Values from experiment

ZnO (A1) by measurement -> zone-centre LO phonon 577 cm⁻¹
NaF (Fm-3m, NaCl type) by measurement -> zone-centre LO phonon 418 cm⁻¹